Reported measurements

## Al (493.2 K)
Measured results
elastic constant C12: 59.32 GPa

## CsBr (300 K)
Measured results
elastic constant C12: 8.076 GPa

## Bi4Ge3O12 (298 K)
Measured results
elastic constant C12: 27 GPa

## Ge (cubic, 298 K)
Measured results
elastic constant C12: 48.23 GPa

## Ta (cubic, 298 K)
Measured results
elastic constant C12: 154.46 GPa

## Cu0.81Zn0.19 (Fm-3m, A1, adiabatic, 298 K)
Measured results
elastic constant C12: 121.3 GPa

## H2O (ice, adiabatic, 257 K)
Measured results
elastic constant C12: 7.07 GPa

## Pd
Measured results
elastic constant C12: 173.5 GPa

## Zn (hexagonal, adiabatic, 670 K)
Measured results
elastic constant C12: 40.8 GPa

## NaCl (adiabatic)
Measured results
elastic constant C12: 12.3 GPa

## Mg2SiO4 (forsterite (olivine), 298 K)
Measured results
elastic constant C12: 69 GPa

## Cu (fcc)
Measured results
elastic constant C12: 122.5 GPa

## Cu0.9585Ga0.0415
Measured results
elastic constant C12: 121 GPa

## Be (298 K)
Measured results
elastic constant C12: 26.7 GPa

## Au (Fm-3m, fcc, adiabatic, 298 K)
Measured results
elastic constant C12: 163.8 GPa

## CoO (425 K)
Measured results
elastic constant C12: 180 GPa

## LiF (cubic, 298 K)
Measured results
elastic constant C12: 45.6 GPa

## Mg1.86Fe0.14SiO4 (olivine, 298 K)
Measured results
elastic constant C12: 66.4 GPa

## NaCl (298 K)
Measured results
elastic constant C12: 13.1 GPa

## CsI (300 K)
Measured results
elastic constant C12: 6.664 GPa

## BaSO4 (baryte)
Measured results
elastic constant C12: 45.9 GPa

## LiTaO3 (298 K)
Measured results
elastic constant C12: 47 GPa

## SiO2 (α-quartz, 293 K)
Measured results
elastic constant C12: 7.09 GPa

## PbS (cubic, 300 K)
Measured results
elastic constant C12: 16.24 GPa